Reported measurements

compound, source, heat capacity [J/(mol K)]
"SiC (F-43m, polycrystal, 3C, CVD, 298 K)", measured, 27
"U (cast, 293 K)", measured, 28